The band gap is 2.47 eV for Li2BaSiSe4 and 0.6 eV for FeAsSe.